Reported measurements

formula	melting point (measured) [°C]
La2O3 (hexagonal)	2315
YCrO3 (sample may contain 5 wt% CaCr2O4)	2290
LiCaBO3 (congruent)	915
ZnSb (orthorhombic)	546